Reported measurements

Hg (solid, isotopic mass 199.5 amu) | measured | superconducting temperature 4.185 K
YBa2Cu3O7 (film, 123, zero resistance, CVD at 900 C on SrTiO3, vapour Ba/Y 1.16, Cu/Y 0.91) | measured | superconducting temperature 86.5 K
Nd1.85Ce0.15CuO4 (I4/mmm, T', reduced (Ar-annealed) crystal, oxygen content 4+y) | measured | superconducting temperature 25 K
Zr3Au (Pm-3n, A15) | measured | superconducting temperature 0.9 K
LaSi2 (Cc) | measured | superconducting temperature 2.3 K
Nb3Sn (polycrystal, onset, filaments in multifilamentary wire, reacted 750 C 48 h) | measured | superconducting temperature 17.65 K
La1.885Sr0.115CuO4 (16O sample) | measured | superconducting temperature 27.3 K
Tl2Ba2Ca2Cu3O10 (oxygen content 10+y) | measured | superconducting temperature 125 K